Measured properties

| composition | melting point [K], measured |
|---|---|
| P4S3 | 445.15 |
| Zn (hcp) | 692.65 |